Reported measurements

formula, source, unit cell
LiTaGeO5 (sphene type), measured, "a = 7.589 Å, b = 8.13 Å, c = 7.509 Å"
"SmFe5.9Ga6.1 (I4/mmm, ThMn12 type)", measured, "a = 8.638 Å, c = 5.089 Å"
"RuP2 (loellingite, 298 K)", measured, a = 5.115 Å
"TiTe (NiAs-type superlattice, superlattice cell)", measured, a = 7.72 Å
"CeRh3B2 (P6/mmm, CeCo3B2 type)", measured, "a = 5.474 Å, c = 3.085 Å"
"Ti2Cu (I4/mmm, MoSi2 type)", measured, c = 10.786 Å
"Pr (P63/mmc, α (hcp), 99.4% pure, 291 K)", measured, a = 3.664 Å
"Li0.16PbTiS3 (lithium-intercalated PbTiS3, monoclinic)", measured, "a = 5.81 Å, b = 5.74 Å, c = 23.8 Å"
"Hg5Ga2Te8 (zincblende superlattice, 298 K)", measured, a = 6.235 Å
"La0.85Tb0.15NbO4 (powder, monoclinic)", measured, "a = 5.553 Å, b = 11.498 Å, c = 5.197 Å"
"IrAs2 (arsenopyrite, 298 K)", measured, c = 6.158 Å
"RuAl2 (TiSi2 type, 298 K)", measured, "a = 4.715 Å, b = 8.015 Å, c = 8.715 Å"
Hg4SbO3(OH)3 (shakhovite), measured, "a = 4.871 Å, b = 15.098 Å, c = 5.433 Å"
"In2S3 (β, cubic)", measured, a = 10.72 Å
"NbN0.90 (P-6m2, powder, WC type, γ, high-N phase limit)", measured, "a = 2.958 Å, c = 2.779 Å"
HoRb(PO3)4 (type IV), measured, "a = 10.266 Å, b = 8.853 Å, c = 10.953 Å"